When NiFe2O4 is measured, the Curie temperature is 896 K.

When PtMnSb is measured, the Curie temperature is 572 K.

When Cu(NH4)2Br4(H2O)2 is measured, the Curie temperature is 1.74 K.

Researchers measured YFe2 (crystalline compound) and found that its Curie temperature is 550 K.

Researchers measured Au4V (I4/m, Ni4Mo type) and found that its Curie temperature is 55 K.

Researchers measured Fe3O4 (cubic) and found that its Curie temperature is 860 K.

Researchers measured Ti2FeRu4RhB2 (P4/mbm, approximate) and found that its Curie temperature is 220 K.

When ErFe10Cr2 (I4/mmm, ThMn12 type) is measured, the Curie temperature is 475 K.